- SiO2 (tridymite): density (measured) 2.264 g/cm³
- SrCO3 (strontianite, natural, 1.75 wt% BaO, 0.8 wt% CaO): density (measured) 3.68 g/cm³
- Mn(UO2)2(VO4)2(H2O)4 (fritzcheite): density (measured) 4.39 g/cm³
- Sm4O4Se3 (X-ray density): density (measured) 7.22 g/cm³
- MgSiP2 (I-42d, chalcopyrite, from lattice constants): density (measured) 2.29 g/cm³
- Co3S4 (Fd-3m, linnaeite, calculated from X-ray cell): density (measured) 4.88 g/cm³
- GeO2 (P3121, α-quartz type, 299 K): density (measured) 4.2797 g/cm³
- Si (Fd-3m, diamond cubic, computed from lattice constant): density (measured) 2.329 g/cm³